Measurements on Ni0.9988Cr0.0012 (polycrystal) yield a Curie temperature of 349 °C.

Measurements on FeCo2O4 (spinel) yield a Curie temperature of 177 °C.

Measurements on Fe77Pr15B8 (amorphous, melt-spun) yield a Curie temperature of 145 °C.

Measurements on Li0.55Zn0.2Ti0.2V0.05Fe2O4 (ceramic, spinel) yield a Curie temperature of 463 °C.

By experiment, one obtains for Fe0.64Ni0.32Co0.04 (cubic) a Curie temperature of 230 °C.

By experiment, one obtains for Mn1.5FeTi0.5O4 (spinel) a Curie temperature of 89 °C.

Measurements on Fe0.66Ni0.34 (Invar, about 35 wt% Ni, approximate) yield a Curie temperature of 230 °C.

By experiment, one obtains for Sm2Fe17N2.3 a Curie temperature of 476 °C.

By experiment, one obtains for Fe2B a Curie temperature of 739 °C.

Measurements on Ba3Co2Fe24O41 (hexagonal ferrite) yield a Curie temperature of 410 °C.

Measurements on Mn2Sn (filled NiAs type) yield a Curie temperature of -11 °C.

Measurements on Ni0.77Fe0.23 (nominal 78Ni22Fe, taken as weight percent) yield a Curie temperature of 600 °C.

By experiment, one obtains for Fe0.622Ni0.301Co0.077 (austenitic, slowly cooled from 1095 C, composition converted from wt%) a Curie temperature of 240 °C.

Measurements on Li0.37Zn0.2Ni0.06Fe2.37O4 (ceramic, spinel) yield a Curie temperature of 571 °C.

By experiment, one obtains for Fe2.27Ti0.58Al0.07Mg0.06Mn0.02O4 (titanomagnetite, synthetic equivalent of mean ocean-floor tholeiite titanomagnetite composition) a Curie temperature of 125 °C.

By experiment, one obtains for Mn0.547Zn0.372Fe2.081O4 (Fd-3m, ceramic, spinel) a Curie temperature of 150 °C.

By experiment, one obtains for Fe2O3 (maghemite (γ), inverse spinel, obtained by extrapolation) a Curie temperature of 675 °C.

By experiment, one obtains for PtFe (P4/mmm, CuAu(I) type, fully ordered bulk) a Curie temperature of 450 °C.

By experiment, one obtains for Ca2.8Bi0.2Fe3.35Ge0.5V1.15O12 (garnet) a Curie temperature of 160 °C.

By experiment, one obtains for NiMn0.02Fe1.9O4 (ceramic) a Curie temperature of 585 °C.

Measurements on SrFe12O19 (approximate, quoted for hexagonal hard ferrites) yield a Curie temperature of 450 °C.

By experiment, one obtains for Ni49.3Mn29.9Ga20.8 a Curie temperature of 94 °C.

Measurements on NiFe1.03Ga0.242Al0.728O4 (Fd-3m, spinel) yield a Curie temperature of 209 °C.

By experiment, one obtains for Ni49.2Mn29.6Ga21.3 a Curie temperature of 94 °C.